formula	density (measured) [g/cm³]
Be2SiO4	3
ZrSiO4	4.7